composition, source, formation enthalpy [kJ/mol]
Na3UO4 (298 K), measured, -2025.1